formula	electronic permittivity (lab-measured)
SrBi2Ta2O9	5.3
Si	12
HgS (synthetic crystal, in the basal plane, 300 K)	6.25
BN (P63/mmc, hexagonal, in the basal plane)	4.95
CeO2 (Fm-3m, fluorite)	5.31
CdF2 (Fm-3m, fluorite, 80 K)	2.4
ZnTe (F-43m, zincblende)	7.8
KBr (square of refractive index)	2.43
LaSrGaO4 (tetragonal, along a)	4.54
SiO2 (amorphous, vitreous)	1.98
CaSO4(H2O)2 (gypsum, at optical frequencies, along a)	2.31
SrTiO3	6.1
CuAl0.5Ga0.5Se2 (from reflectivity at 3000-4000 cm-1, along c)	5.44
InSb (F-43m, zincblende, square of refractive index, 300 K)	15.7
MgO	2.945
Ge (Fd-3m, diamond, low-frequency limit of optical data)	16